Experimental results

Fe (Fm-3m, fcc, antiferromagnetic, approximate, for Fe) | measured | ordered moment 0.6 μB
Na2CoSiO4 (for Co, 1.2 K) | measured | ordered moment 2.7 μB
CePdAl (for Ce) | measured | ordered moment 1.6 μB
UPd2Al3 (saturated ordered moment, for U) | measured | ordered moment 0.85 μB
Fe (Fm-3m, γ (fcc), antiferromagnetic state, for Fe) | measured | ordered moment 0.5 μB
UAs (NaCl type, type I phase, 63-127 K, for U) | measured | ordered moment 1.9 μB
UAsSe (P4/nmm, for U) | measured | ordered moment 1.4 μB
NdMnSi2 (Cmcm, TbFeSi2 type, for Mn) | measured | ordered moment 2.3 μB
MnO (for Mn) | measured | ordered moment 4.8 μB
LaFeO3 (Fe3+, low temperature, approximate, for Fe) | measured | ordered moment 3.8 μB
BiCoO3 (P4mm, powder, tetragonal perovskite, for Co, along c, 300 K) | measured | ordered moment 3.1 μB
PbFe0.5Nb0.5O3 (R3, polycrystal, rhombohedral perovskite, for Fe, 77 K) | measured | ordered moment 0.8 μB
Mn (α, site I, noncollinear antiferromagnetic state, Freeman-Watson form factor, for Mn) | measured | ordered moment 2.8 μB
TbPd2Si2 (helicoidal magnetic order, for Tb, 4.2 K) | measured | ordered moment 7.9 μB
MnFeF5(H2O)2 (powder, Mn2+, for Mn, 1.5 K) | measured | ordered moment 4.9 μB
FeCr2Se4 (monoclinic, for Cr) | measured | ordered moment 2.6 μB